Experimental results

ZnSe (cubic, 293 K) by measurement -> static permittivity 9
AgBr (face centered cubic) by measurement -> static permittivity 13
Pb0.89La0.11(Zr0.65Ti0.35)0.9725O3 (ceramic, at 10 kHz, 298 K) by measurement -> static permittivity 4100
Pb(Mn0.02Nb0.04Zr0.4888Ti0.4512)O3 (film, perovskite, at 1 kHz, sputtered 0.3 um film, 298 K) by measurement -> static permittivity 844
AlP (cubic) by measurement -> static permittivity 9.8
KH2PO4 (constant stress, along c) by measurement -> static permittivity 21
Al2O3 (ceramic, at 9.8 GHz) by measurement -> static permittivity 9.9
Sm0.71Y0.29TiNbO6 (ceramic, microwave frequency) by measurement -> static permittivity 22
MgNb2O6 (5-500 kHz, along a, 298 K) by measurement -> static permittivity 16
Bi4V2O11 (combustion-synthesised material) by measurement -> static permittivity 63
Dy2O3 (film, polycrystalline or ALD thin film) by measurement -> static permittivity 8.4
Be3Al2Si6O18 (P6/mcc, beryl, at 1 kHz, along c) by measurement -> static permittivity 6